Values from experiment

Researchers measured Mg5(SiO4)2(OH)2 (P21/c, at 589 nm, hydroxyl-chondrodite, greatest principal value) and found that its refractive index is 1.658.
When CaAl2Si6O16(H2O)4 (at 589 nm, yugawaralite, least principal value) is measured, the refractive index is 1.496.
Researchers measured CuPbAsO4OH (at 589 nm, middle principal value) and found that its refractive index is 2.06.
Researchers measured LiNbO3 (film, single-crystal sputtered film on c-sapphire) and found that its refractive index is 2.32.
Researchers measured ZnS (ceramic, at 5000 nm, hot pressed, 298 K) and found that its refractive index is 2.2447.
When PbTe (film, infrared, 3.5-40 um region) is measured, the refractive index is 5.5.
Researchers measured Na3NO3SO4(H2O) (at 589 nm, darapskite, greatest principal value) and found that its refractive index is 1.486.
Researchers measured SiC (P63mc, at 435.8 nm, 2H, in the basal plane) and found that its refractive index is 2.7121.
When CsBr (at 10000 nm) is measured, the refractive index is 1.66.
Researchers measured Cs2SO4 (Pnma, at 589 nm, orthorhombic, least principal value) and found that its refractive index is 1.5598.
Researchers measured Al2O3 (at 488 nm, ruby, in the basal plane) and found that its refractive index is 1.776.
When HgGa2S4 (at 632.8 nm, along c, 298 K) is measured, the refractive index is 2.5349.
When CaAl2Si2O8 (at 589 nm, anorthite, natural sample, 98.0 mol% anorthite, least principal value) is measured, the refractive index is 1.5754.
When TaSi2 (P6222, at 193.7 nm, C40, in the basal plane) is measured, the refractive index is 0.649.
Researchers measured CdS (film, at 400 nm, evaporated layer) and found that its refractive index is 2.01.
When LiNbO3 (n_infinity, electronic long-wavelength limit, in the basal plane) is measured, the refractive index is 2.214.
Researchers measured Al2SiO4F1.654(OH)0.346 (at 589 nm, topaz, least principal value) and found that its refractive index is 1.6123.
When Na2SO4 (Fddd, at 589 nm, thenardite, middle principal value) is measured, the refractive index is 1.474.
Researchers measured Pb3O4 (at 589 nm, minium, single mean value for anisotropic crystal) and found that its refractive index is 2.42.
Researchers measured Co(NH3)6Co(NO2)6 and found that its refractive index is 1.796.
When Cu (yellow light) is measured, the refractive index is 0.64.
When Cu (film, at 500 nm, 800 A thick film) is measured, the refractive index is 0.82.
When Ba2NaNb5O15 (at 532.1 nm, middle principal value) is measured, the refractive index is 2.3655.
Researchers measured CaF2 (at 10000 nm, cubic, 298 K) and found that its refractive index is 1.299.